For YOs4P12, the band gap is zero.

OsBe2 is a metal, with no band gap.

For YbOs4Sb12, the band gap is zero.

OsTi has a band gap of 0 eV. It is a metal.